Experiments find that HoFe2Al10 (Curie behaviour above 50 K, for Ho) has an effective paramagnetic moment of 10.6 μB.
Experiment gives Rh2MnSn (Fm-3m, L2_1 Heusler, for Mn) an effective paramagnetic moment of 4.83 μB.
Experiments find that CeInPt4 (cubic, Curie-Weiss fit 100-300 K, for Ce) has an effective paramagnetic moment of 2.54 μB.
Experiment gives FeCl3 (for Fe, 300 K) an effective paramagnetic moment of 5.73 μB.
Experiments find that YbCo2Zn20 (for Yb) has an effective paramagnetic moment of 4.27 μB.
Experiment gives GdP (above 15 K, for Gd) an effective paramagnetic moment of 7.7 μB.
Experiments find that Cs3CoCl5 (for Co, 90 K) has an effective paramagnetic moment of 4.48 μB.
Experiment gives BaNiN (from Curie-Weiss fit, for Ni) an effective paramagnetic moment of 1 μB.
Experiments find that VI2 (for V) has an effective paramagnetic moment of 3.3 μB.
Experiments find that Cr2As (P4/nmm, Cu2Sb type, for Cr) has an effective paramagnetic moment of 1.8 μB.
Experiments find that Dy2O2Bi (I4/mmm, powder, ThCr2Si2 type, for Dy) has an effective paramagnetic moment of 10.86 μB.
Experiments find that Ba2CrO4 (for Cr, 298 K) has an effective paramagnetic moment of 2.8 μB.
Experiment gives U3As4 (for U) an effective paramagnetic moment of 2.81 μB.
Experiments find that LiFe0.84V0.16As (average over Fe and V atoms, for Fe) has an effective paramagnetic moment of 3.3 μB.
Experiment gives Dy2(SO4)3(H2O)8 (mean moment at 300 K, for Dy, 300 K) an effective paramagnetic moment of 10.46 μB.
Experiments find that ErSi (for Er, 300 K) has an effective paramagnetic moment of 9.38 μB.
Experiments find that HoOs2Si2 (for Ho) has an effective paramagnetic moment of 10.9 μB.
Experiment gives FeS (for Fe) an effective paramagnetic moment of 5.24 μB.
Experiments find that K2Mn(SO4)2(H2O)6 (high spin, for Mn, 80 K) has an effective paramagnetic moment of 5.9 μB.
Experiment gives LiGdO2 (for Gd) an effective paramagnetic moment of 7.7 μB.
Experiment gives GdOs4P12 (Im-3, filled skutterudite, for Gd) an effective paramagnetic moment of 8.54 μB.
Experiments find that (Ti0.995V0.005)2O3 (per V atom, fitted above 2 K, for V) has an effective paramagnetic moment of 3.3 μB.
Experiment gives EuI2 (for Eu) an effective paramagnetic moment of 7.9 μB.
Experiment gives Li0.03Mn0.97Se (Fm-3m, NaCl type, for Mn) an effective paramagnetic moment of 5.65 μB.
Experiments find that EuRu4P12 (Im-3, filled skutterudite, Curie-Weiss fit above 50 K, for Eu, along [111]) has an effective paramagnetic moment of 7.69 μB.
Experiments find that ReCl3 (for Re) has an effective paramagnetic moment of 2.04 μB.
Experiment gives EuOs4P12 (Im-3, filled skutterudite, for Eu) an effective paramagnetic moment of 7.64 μB.
Experiment gives Nd (for Nd) an effective paramagnetic moment of 3.3 μB.
Experiment gives Bi24Mn2O39 (I23, powder, gamma-Bi2O3 type, for Mn) an effective paramagnetic moment of 4.4 μB.
Experiments find that Ce2Si (for Ce) has an effective paramagnetic moment of 2.55 μB.
Experiments find that EuNiGe3 (for Eu) has an effective paramagnetic moment of 7.7 μB.
Experiments find that UN (for U) has an effective paramagnetic moment of 3.11 μB.